Measured properties

formula & method & static permittivity \\
\hline
NaNO2 (clamped, at 3.3 GHz, along b) & experiment & 5.2 \\
TiO2 (tetragonal, at 1 MHz) & experiment & 100 \\